Reported measurements

Researchers measured Fe3C (cementite, 293 to 973 K) and found that its linear thermal expansion coefficient is 12.63 10⁻⁶/K.
When Al2O3 (R-3c, ceramic, α (corundum), 99.9% alumina, grain size 1-6 um, 298 to 1173 K) is measured, the linear thermal expansion coefficient is 7.8 10⁻⁶/K.
Researchers measured CuInSe2 (I-42d, chalcopyrite, along c, 273 K) and found that its linear thermal expansion coefficient is 7.89 10⁻⁶/K.
When Zn (in the basal plane, 298 K) is measured, the linear thermal expansion coefficient is 14 10⁻⁶/K.
Researchers measured P (white) and found that its linear thermal expansion coefficient is 124.5 10⁻⁶/K.
Researchers measured LiSrAlF6 (P-31c, trigonal, along c, 300 K) and found that its linear thermal expansion coefficient is -10 10⁻⁶/K.
When Al2O3 (ceramic, typical engineering ceramic) is measured, the linear thermal expansion coefficient is 8 10⁻⁶/K.
When SrV0.9Nb0.1O3 (oxygen-nonstoichiometric (3-delta), in 10% H2-N2, 373 to 773 K) is measured, the linear thermal expansion coefficient is 15.2 10⁻⁶/K.
Researchers measured Sr (fcc, 100 K) and found that its linear thermal expansion coefficient is 19.3 10⁻⁶/K.
Researchers measured LuBO3 (pseudovaterite, along c) and found that its linear thermal expansion coefficient is 2 10⁻⁶/K.
When SiC (β, 300 K) is measured, the linear thermal expansion coefficient is 2.8 10⁻⁶/K.
When Mo (298 to 2773 K) is measured, the linear thermal expansion coefficient is 8 10⁻⁶/K.
Researchers measured Sn (I41/amd, white tin (tetragonal), in the basal plane, 293 K) and found that its linear thermal expansion coefficient is 15.45 10⁻⁶/K.
When SrTiO3 is measured, the linear thermal expansion coefficient is 10.3 10⁻⁶/K.
When Cd(CN)2 (single diamondoid network, cubic, guest-free framework, 64% void volume) is measured, the linear thermal expansion coefficient is -33.5 10⁻⁶/K.
When Ni3Si (643 to 1043 K) is measured, the linear thermal expansion coefficient is 11.5 10⁻⁶/K.